## Na (enthalpy of sublimation at 298 K, 298 K)
Experimental results
cohesive energy: 107 kJ/mol

## Re (atomisation enthalpy at 298.15 K, 298 K)
Experimental results
cohesive energy: 769.9 kJ/mol

## Be (atomization enthalpy at 25 C, 298 K)
Experimental results
cohesive energy: 324 kJ/mol

## RbI
Experimental results
cohesive energy: 515 kJ/mol

## Nb (enthalpy of atomisation at 298 K, 298 K)
Experimental results
cohesive energy: 722.6 kJ/mol

## Si (enthalpy of atomization at 25 C, 298 K)
Experimental results
cohesive energy: 456 kJ/mol

## Cs (atomization energy)
Experimental results
cohesive energy: 76.5 kJ/mol

## Pb (enthalpy of atomization)
Experimental results
cohesive energy: 195 kJ/mol

## Gd (standard enthalpy of atomization, 298 K)
Experimental results
cohesive energy: 397.5 kJ/mol

## Ti (standard enthalpy of atomization at 25 C, most stable form, 298 K)
Experimental results
cohesive energy: 471 kJ/mol

## Am (atomisation enthalpy at 298 K from standard-state element, 298 K)
Experimental results
cohesive energy: 284 kJ/mol

## Tc (P63/mmc, hcp, standard enthalpy of atomisation at 298 K, 298 K)
Experimental results
cohesive energy: 695 kJ/mol